[experimental] Be (hexagonal, 293 K): thermal conductivity = 216 W/(m K)
[experimental] Sb: thermal conductivity = 23.8 W/(m K)
[experimental] Ti (α, commercial-purity titanium, 373 K): thermal conductivity = 16.33 W/(m K)
[experimental] B (573.2 K): thermal conductivity = 11 W/(m K)
[experimental] Be (70 K): thermal conductivity = 2243 W/(m K)
[experimental] MgO (0% porosity, 1273 K): thermal conductivity = 6.69 W/(m K)
[experimental] SiC (ceramic, sintered, density 2.98 g/cm3, 293 K): thermal conductivity = 104 W/(m K)
[experimental] Ge (100 K): thermal conductivity = 201 W/(m K)
[experimental] Ag (rounded guide value): thermal conductivity = 430 W/(m K)
[experimental] Cd (P63/mmc, close-packed hexagonal, 100 K): thermal conductivity = 103 W/(m K)
[experimental] Al2O3 (smoothed by polynomial fit in temperature, 298 K): thermal conductivity = 38.657 W/(m K)
[experimental] Zn (engineering material, 293 K): thermal conductivity = 113 W/(m K)
[experimental] UN (cubic, 1273 K): thermal conductivity = 24.2 W/(m K)
[experimental] Al2O3 (ceramic, 298 K): thermal conductivity = 32.6 W/(m K)
[experimental] W (highest-purity specimen, 600 K): thermal conductivity = 140 W/(m K)
[experimental] BaSnO3 (ceramic, 95% dense, 298 K): thermal conductivity = 9.7 W/(m K)